Reported measurements

formula	refractive index (measured)
Al2O3 (film, laser CVD at 400 C, Al:O 0.69)	1.63
Al3(OH)3(PO4)2(H2O)5 (at 589 nm, wavellite, varies between samples, middle principal value)	1.535
Be4Si2O7(OH)2 (Cmc21, at 589 nm, bertrandite, least principal value)	1.584
ZnSe (IR window material)	2.43
SiO2 (amorphous, at 894.35 nm, 293 K)	1.4518
Pb(UO2)2(PO4)2(H2O)2 (at 589 nm, przhevalskite, least principal value)	1.739
S (at 535 nm, orthorhombic, middle principal value, 293 K)	2.0587
Al3(OH)3(PO4)2(H2O)5 (at 589 nm, wavellite, greatest principal value)	1.552
HgI2 (at 589 nm, red, in the basal plane, 298 K)	2.71
Al2O3 (at 64020 nm, sapphire, along c)	3.6042
NaCa4Si8O20F(H2O)8 (at 589 nm, natroapophyllite, greatest principal value)	1.544
Ca4Si2O6(OH)2(CO3) (at 589 nm, fukalite, least principal value)	1.59
(NH4)2SO4 (at 431 nm, middle principal value, 298 K)	1.534
LiGaO2 (at 620 nm, orthorhombic, along b)	1.7311
Na22K(SO4)9(CO3)2Cl (at 589 nm, hanksite, least principal value)	1.461
NaCa4Si8O20F(H2O)8 (at 589 nm, apophyllite-(NaF), greatest principal value)	1.544
SiO2 (at 589 nm, coesite, least principal value, 293 K)	1.594
(NH4)2Zn(SO4)2(H2O)6 (P21/c, at 589 nm, middle principal value)	1.4934
YAlO3 (at 589 nm, orthorhombic, birefringent)	1.938
K2(UO2)2(VO4)2(H2O)3 (P21/c, at 589 nm, carnotite, least principal value)	1.75
AlAs	2.9
NaCl (at 3000 nm)	1.5245
SrSO4 (at 589 nm, celestine, mean over polarisations)	1.62
Pb0.91La0.09(Zr0.65Ti0.35)0.9775O3 (film, at 633 nm, epitaxial sputtered film, nominal target composition 9/65/35)	2.49
KNbO3 (orthorhombic perovskite, mm2, along a)	2.333
AlAs (at 573 nm, at the band-gap wavelength, 300 K)	3.18
LaF3 (film, at 633 nm)	1.583
NaPO3 (at 589 nm, α, greatest principal value)	1.48
Si3N4 (amorphous, 298 K)	2.05
NiSiF6(H2O)6 (at 589 nm, trigonal, along c)	1.407
ZnS (at 488 nm, hexagonal, 298 K)	2.4
PbAlF3(OH)2 (P-1, at 589 nm, artroeite, greatest principal value)	1.691